Experimental results

formula, source, magnetic order
Fe0.926O (wüstite), lab-measured, antiferromagnetic
"DyFeWO6 (Pna21, noncollinear)", lab-measured, antiferromagnetic
"USbS (P4/nmm, ZrSiS type)", lab-measured, ferromagnetic
Fe (γ), lab-measured, antiferromagnetic
"Ba2YOsO6 (Fm-3m, double perovskite)", lab-measured, antiferromagnetic
"DyCu4Al (P6/mmm, CaCu5 type)", lab-measured, antiferromagnetic
CuFeO2 (delafossite), lab-measured, antiferromagnetic
"MnO2 (β, rutile)", lab-measured, antiferromagnetic
"MnBi2Te4 (few-layer, A-type)", lab-measured, antiferromagnetic
K2NiF4 (tetragonal), lab-measured, antiferromagnetic
DyFe2Ge2, lab-measured, antiferromagnetic
Y2Fe17 (hexagonal), lab-measured, ferromagnetic